According to lab measurements, (Pd0.995Ag0.005)0.99Fe0.01 (polycrystal) has a Curie temperature of 36 K.
According to lab measurements, Co has a Curie temperature of 1418 K.
In the laboratory, Ni0.4Mg0.6Fe2O4 (Fd-3m, ceramic, spinel, quenched from 1570 K) shows a Curie temperature of 720 K.
In the laboratory, Fe2O3 (γ, 2D thin layers) shows a Curie temperature of 950 K.
According to lab measurements, GdFe4B4 (R1+eFe4B4 tetragonal (eta phase), approximate formula, slight rare-earth excess) has a Curie temperature of 24 K.
In the laboratory, Ba2Mn2Fe12O22 (R-3m, Y-type hexaferrite) shows a Curie temperature of 560 K.
According to lab measurements, EuO (Eu-rich samples) has a Curie temperature of 69.3 K.
In the laboratory, Sm2Fe17N3 shows a Curie temperature of 755 K.
In the laboratory, Na5Fe3F14 (powder, γ) shows a Curie temperature of 90 K.
In the laboratory, Mn2Sb (P4/nmm, Cu2Sb type, ferrimagnetic ordering temperature) shows a Curie temperature of 550 K.
According to lab measurements, Dy3Co1.5Fe2Ge1.5O12 has a Curie temperature of 225 K.
In the laboratory, Fe0.76Mn1.19As shows a Curie temperature of 127 K.
In the laboratory, Gd0.25Ni0.75 (amorphous) shows a Curie temperature of 40 K.
According to lab measurements, Dy (bulk, approximate, spiral antiferromagnetic to ferromagnetic) has a Curie temperature of 85 K.
According to lab measurements, Sm3Fe5O12 has a Curie temperature of 578 K.
In the laboratory, Nd0.35Gd0.15Sr0.45Ba0.05CoO3 (rhombohedral perovskite) shows a Curie temperature of 207 K.